Laboratory data

compound & method & thermal conductivity [W/(m K)] \\
\hline
KMg3(AlSi3O10)F2 (fluorphlogopite, parallel to cleavage plane, in the basal plane) & experiment & 3.75 \\
H2 (solid, para with 0.5% ortho, 10 K) & experiment & 3 \\
La (from smoothed fit to data, 1100 K) & experiment & 23.642 \\
Cd (distorted hexagonal, 573 K) & experiment & 89 \\
Bi2S3 (polycrystal, 2.7e+19 carriers per cm³, n-type, doped with 0.5 mol% PbBr2, 298 K) & experiment & 0.953 \\
Tc (300 K) & experiment & 50.7 \\
La0.67Ca0.33MnO3 (bulk, 300 K) & experiment & 2 \\
Ru (polycrystal, 573.2 K) & experiment & 108 \\
Lu2O3 (undoped) & experiment & 12.6 \\
Pt (293 K) & experiment & 69.5 \\
GdVO4 (along a, 121 K) & experiment & 25 \\
Mg2Ge (230 K) & experiment & 13 \\